Laboratory data

formula & method & heat capacity [J/(mol K)] \\
\hline
ZnSe (polycrystal, 298 K) & experiment & 48 \\
NaF (298 K) & experiment & 45.4 \\
Se (298.15 K) & experiment & 25.38 \\
MgO (Fm-3m, periclase, 300 K) & experiment & 37.35 \\
NH4F (solid, 298 K) & experiment & 65 \\
Sb (grey, 298 K) & experiment & 25.2 \\
C (diamond, 298.15 K) & experiment & 6.1149 \\
Bi (293 K) & experiment & 25.8 \\
Cr2O3 (323 K) & experiment & 120 \\
PbSe (Fm-3m, clausthalite) & experiment & 50 \\
Pt (mean over temperature range, 291 to 373 K) & experiment & 26.5 \\
Zn (mean over the range, 273 to 373 K) & experiment & 24.8 \\
HgI2 (298 K) & experiment & 78.28 \\
SiO2 (from polynomial fit against temperature, 298 K) & experiment & 43.137 \\
Y (298 K) & experiment & 25.3 \\
Zn2SiO4 (R-3, willemite, 298 K) & experiment & 123.34 \\